Values from experiment

compound, source, superconducting temperature [K]
"Nb3Ge (Pm-3n, film, A15 (β-W), approximate, polycrystalline film grown on Nb3Ir)", measured, 22
Tl2Ba2CaCu2O8 (Tl 2212), measured, 108
"ZrB (Fm-3m, NaCl type)", measured, 3.4
"InNb3 (Pm-3n, A15, made at high pressure and temperature)", measured, 9.2
"YRu2 (P63/mmc, hexagonal Laves, MgZn2 type)", measured, 1.5
Mg0.47Tl0.53, measured, 2.75
"YBa2Cu3O6.94 (ceramic, orthorhombic, onset)", measured, 93
"PtSn (P63/mmc, B8_1)", measured, 0.37
MgB2, measured, 39.25
"ErRh4B4 (upper transition, reentrant superconductor)", measured, 8.67
"HgBa2CuO4.0825 (Hg-1201, tetragonal, optimum oxygen doping)", measured, 95
"Ba2YCu3O7 (Pmmm, defect perovskite, oxygen annealed at 425 C)", measured, 92
"Tc6Zr (I-43m, A12)", measured, 9.7
HoBa2Cu3O7 (zero resistance), measured, 92.2
Bi0.4Pd0.6, measured, 4
Ti0.962V0.038 (α' martensite), measured, 3.6
"Hg0.8Tl0.2Ba2Ca3Cu4O10.314 (ceramic, onset, as sintered)", measured, 98
"Nb3Au (Pm-3n, A-15)", measured, 11.1
"Bi2Sr2CaCu2O8.18 (ceramic, onset, oxygen content estimated from resistivity)", measured, 90
"Pb2Sr2Y0.5Ca0.5Cu3O8 (powder, onset, oxygen content 8+z)", measured, 72
"ErRh4B4 (upper transition, re-entrant superconductor)", measured, 8.7
Ta, measured, 4.482
"LaRu2 (Fd-3m, C15)", measured, 4.4
"Nb3Au (Pm-3n, Cr3Si type)", measured, 10.98